formula	Néel temperature (lab-measured) [K]
FeBO3	348
GdAu (Pm-3m, CsCl type)	37
TlMnF4(H2O) (powder)	8.1
YBa1.5K0.5(Cu0.95Fe0.05)3O6.1 (tetragonal, first of two magnetic Fe sites in Cu(2) layer)	415
Mn2Hg5 (P4/mbm, tetragonal)	342
CrCl3	14.5
Er0.7Dy0.3 (basal-plane helix orders first)	114
Eu3O4 (orthorhombic, metamagnetic)	5
FeGe2	287
MnFe2(PO4)2(OH)2(H2O)6 (powder, strunzite, natural mineral sample)	50.5
UO2 (approximate, from susceptibility anomaly)	30
Bi9Ti3Fe5O27 (Aurivillius)	300
Rb2MnF4	38.4
FeOOH (Pnma, goethite)	350
Pd2MnIn	142
NdBa2Cu3O6.94 (powder, Nd sublattice ordering, 3-D)	0.53
CaFeAsF (orthorhombic)	118
Nd2Ir2O7 (Fd-3m, pyrochlore, insulating sample, long-range Ir order)	33
Dy (upper limit of helical antiferromagnetic phase)	174
EuGe3	36
Mn1.32Pt0.68	485
TbB2C2	21.7
UPt2Ge2 (P4/nmm, CaBe2Ge2 type)	72
Fe2TeO6 (P42/mnm, trirutile)	218
Fe2SiO4 (fayalite)	65
Np2Ni17 (polycrystal)	17.5
Fe3(PO4)2(H2O)8 (vivianite, long-range order of the Fe pair system; single-ion system orders near 4 K)	8.8
Tb0.66Y0.34Sb	9.8
Ca0.85Sr0.15CuO2 (powder, tetragonal)	540
CuBrCa2Nb3O10 (P4/mmm)	13
Gd2Fe3Si5 (Gd moments)	8.6
CeB6 (Pm-3m, CaB6 type, zero field, transition from antiferroquadrupolar phase II to phase III)	2.2